As measured, Mg1.2Fe0.8Si2O6 (Pbca, orthopyroxene) is found to have a bulk modulus of 101 GPa.